composition & method & refractive index \\
\hline
ZrO2 (film, visible, coating design wavelength 550 nm) & experiment & 2.1 \\
Ca3BaAl6SO16 (cubic) & experiment & 1.6 \\
SiO2 (at 589 nm, low (α) cristobalite, mean refractive index) & experiment & 1.5 \\
Cu(IO3)2 (at 589 nm, α, least principal value) & experiment & 1.9 \\
Ta2O5 (film, at 1500 nm, indicative, varies with preparation) & experiment & 2.1 \\
K1.65(NH4)0.35SO4 (at 589 nm, taylorite (NH4-arcanite), approximate composition, middle principal value) & experiment & 1.5 \\
Na3AlF6 (film, at 630 nm, electron-beam evaporated, 240 C bake) & experiment & 1.3 \\
NiO (293 K) & experiment & 2.4 \\